Experiment gives K2ZrSi3O9 (P63/m, wadeite, for Si-O) a bond length of 1.6 Å. Experiments find that RhSb3 (Im-3, skutterudite, longer side of pnicogen rectangle, for Sb-Sb) has a bond length of 2.917 Å.